Values from experiment

composition	superconducting temperature (experimental) [K]
Tl2Ba2Ca2Cu3O10 (ceramic, Tl-2223, approximate)	105
Os (bulk, at one atmosphere)	0.7
Am (β)	1
Sn (film, heavily disordered, vapor quenched onto substrate below 6 K)	4.5